Experimental results

compound	unit cell (measured)
Li2TiO3 (ceramic, β, biphasic sample, nominal 90 mol% Li2TiO3 in Li4SiO4)	a = 5.07 Å, b = 8.77 Å, c = 9.75 Å